Values from experiment

| composition | standard entropy [J/(mol K)], experimental |
|---|---|
| SrSO4 (celestite, 298 K) | 117.2 |
| Pu (α, 298.15 K) | 54.461 |
| PbO2 (tetragonal) | 72 |
| SiC (α, 298 K) | 16.6 |
| InBr3 (298 K) | 175.7 |
| MgH2 (298.15 K) | 31.09 |
| BN (298 K) | 15 |
| P (solid of P4 molecules) | 41.1 |